MgAsO3(OH)(H2O)7 (rösslerite, monoclinic) was studied experimentally, and its unit cell equals a = 11.531 Å, b = 25.73 Å, c = 6.687 Å.

As measured, EuGe2 (P-3m1, powder, EuGe2 type) is found to have a unit cell of a = 4.095 Å, c = 4.998 Å.

As measured, ThTa2O7 is found to have a unit cell of a = 15.38 Å, b = 3.886 Å, c = 8.358 Å.

LaAg0.79Au0.21Sb2 (powder) was studied experimentally, and its unit cell equals a = 4.4 Å, c = 10.76 Å.

Hg0.84Re0.16Ba2Ca2Cu3O8 (powder, 1223, nominal composition, oxygen content 8+x not determined) was studied experimentally, and its unit cell equals a = 3.857 Å, c = 15.69 Å.

As measured, Cs2AgBiBr6 (Fm-3m, cubic double perovskite, 298 K) is found to have a unit cell of a = 11.25 Å.

As measured, K2FeF4 (I4/mmm, K2NiF4 type) is found to have a unit cell of a = 4.14 Å, c = 12.98 Å.

Cr2N (film, trigonal, phase in two-phase Zr-Ti-Cr-Nb nitride coating) was studied experimentally, and its unit cell equals a = 4.8 Å, c = 4.472 Å.